{"formula": "Cs3Sb (Cs3Sb type)", "source": "experimental", "unit cell": "a = 9.128 Å"}